| composition | refractive index, lab-measured |
|---|---|
| CuSO4 (at 589 nm, hydrocyanite, single tabulated value) | 1.733 |
| PbF2 (at 488 nm) | 1.786 |
| AlAs (at 1300 nm) | 2.92 |
| K2Cu3(SO4)3O (P21/c, at 589 nm, fedotovite, middle principal value) | 1.594 |
| MnFe2O4 (at 589 nm, jacobsite) | 2.3 |
| NaNO3 (R-3c, at 589 nm, calcite type, in the basal plane, 290 K) | 1.5874 |
| H2O (at 623.4 nm, ice, relative to vacuum, in the basal plane, 270 K) | 1.3079 |
| LiNbO3 (film, at 633 nm, TE polarisation, sputtered on sapphire) | 2.28 |
| TiO2 (P42/mnm, at 589 nm, rutile, mean of the principal indices) | 2.711 |
| (NH4)8Th(SO4)6(H2O)2 (middle principal value) | 1.533 |
| BaCO3 (at 589.6 nm, witherite (γ), least principal value) | 1.529 |
| KNO3 (at 589 nm, niter, middle principal value) | 1.504 |